Laboratory data

## SiO2 (high cristobalite)
Measured results
melting point: 1720 °C

## F2 (solid, melting or triple point, at own vapour pressure)
Measured results
melting point: -219.6 °C